Band-gap energy
- LaRh₂: 0 eV
- URhGa: 0 eV